Measured properties

| formula | Néel temperature [K], lab-measured |
|---|---|
| PrNi2Si2 | 18 |
| SmBa2Cu3O7 (rare-earth moment ordering; oxygen content 7-x) | 0.6 |
| CaMnO3 (orthorhombic) | 130 |
| BaFe2As2 (annealed 30 days at 700 C, coupled structural/magnetic transition) | 140.2 |